Experimental results

[measured] SiO2 (α-quartz, unclamped, along c): static permittivity = 4.6
[measured] CdS (hexagonal, point group 6mm, along c): static permittivity = 9.5
[measured] CdSnP2 (I-42d, chalcopyrite, unpolarized, 300 K): static permittivity = 12
[measured] TiO2 (P42/mnm, rutile, along a, 300 K): static permittivity = 89
[measured] TlBr (Pm-3m, B2, at 0.5 to 1 MHz): static permittivity = 30
[measured] Bi0.69Ba0.31Fe0.69Ti0.31O3 (at 1 kHz, Mn doped): static permittivity = 704
[measured] HgTe (zincblende, 300 K): static permittivity = 21
[measured] BN (hexagonal, pyrolytic, porosity below 5%): static permittivity = 5
[measured] YScO3 (film): static permittivity = 17
[measured] K0.67Ba0.33Ga1.33Ge2.67O8 (ceramic, at microwave frequency): static permittivity = 5.9
[measured] ZnSe (cubic, -43m): static permittivity = 8.1
[measured] Sm0.8Y0.2TiNbO6 (ceramic, microwave frequency): static permittivity = 30